Values from experiment

Measurements on Fe (bcc, interstitial, for N) yield a diffusion prefactor D0 of 0.007 cm²/s.
Measurements on SiO2 (quartz, for Na, in the basal plane) yield a diffusion prefactor D0 of 0.04 cm²/s.
By experiment, one obtains for Ge (for O, 900 to 1200 K) a diffusion prefactor D0 of 0.17 cm²/s.